compound & method & unit cell \\
\hline
Ta2Co4O9 (P-3c1, Nb2Mn4O9 type) & experiment & a = 5.181 Å, c = 14.174 Å \\
Ca3V10O28(H2O)17 (pascoite, I-centred setting) & experiment & a = 16.834 Å, b = 10.156 Å, c = 10.921 Å \\
Cs3W2Cl9 (hexagonal cell) & experiment & a = 7.41 Å, c = 17.08 Å \\
Mg3Si4O10(OH)2 (talc, 2M1 mica type) & experiment & a = 5.287 Å, b = 9.158 Å, c = 18.95 Å \\
CdCu2 (hP12) & experiment & a = 4.96 Å \\
Al2SiO5 (kyanite, 298 K) & experiment & b = 7.852 Å \\
MoC (γ, hexagonal, possibly oxygen-stabilised) & experiment & a = 2.898 Å, c = 2.809 Å \\
MgTh(NO3)6(H2O)8 & experiment & a = 9.08 Å, b = 8.75 Å, c = 13.61 Å \\